Reported measurements

According to lab measurements, Au (at STP) has a density of 19 g/cm³. According to lab measurements, KAlSi3O8 (microcline, 298 K) has a density of 2.6 g/cm³.